Values from experiment

Co0.6Cr0.6Fe0.6Mn0.6Ni0.6O4 (Fd-3m, ceramic, spinel) by measurement -> magnetic order ferrimagnetic
LaMn2Ge2 by measurement -> magnetic order ferromagnetic
ErRhO3 (orthorhombic) by measurement -> magnetic order antiferromagnetic
La(Fe0.92Co0.08)11.83Al1.17 (Fm-3c, NaZn13 type) by measurement -> magnetic order ferromagnetic
ZrZn2 (weak itinerant electron ferromagnet) by measurement -> magnetic order ferromagnetic
UOTe (tetragonal) by measurement -> magnetic order antiferromagnetic
Ca2Mn2O5 by measurement -> magnetic order antiferromagnetic
Mn3C by measurement -> magnetic order antiferromagnetic